Experimental results

## CdTe (intrinsic, 298 K)
Lab-measured results
hole mobility: 100 cm²/(V s)

## GaAs (light doping, 1e14 cm-3, 298 K)
Lab-measured results
hole mobility: 400 cm²/(V s)

## InP (F-43m, 3e+16 carriers per cm³, zincblende, Cd-doped, 300 K)
Lab-measured results
hole mobility: 150 cm²/(V s)

## HgTe (F-43m, zinc blende, Hall, 300 K)
Lab-measured results
hole mobility: 200 cm²/(V s)